Measurements on CdTe (approximate plateau value, 473 to 973 K) yield a thermal conductivity of 0.035 W/(cm K). By experiment, one obtains for SiO2 (amorphous, vitreous, 373 K) a thermal conductivity of 0.0142 W/(cm K). By experiment, one obtains for Fe3O4 (magnetite, annealed, vacancy concentration 2e17 cm-3, 79.85 K) a thermal conductivity of 0.278 W/(cm K). By experiment, one obtains for Dy (along c, 298 K) a thermal conductivity of 0.12 W/(cm K). By experiment, one obtains for SiC (298 K) a thermal conductivity of 3.6 W/(cm K). Measurements on Al2O3 (sapphire, 77 K) yield a thermal conductivity of 10 W/(cm K). By experiment, one obtains for SiO2 (amorphous, fibers) a thermal conductivity of 0.014 W/(cm K). By experiment, one obtains for Cu (polycrystal, mean over temperature range, electrolytic tough pitch commercial copper, as received, 77 to 300 K) a thermal conductivity of 4.1 W/(cm K).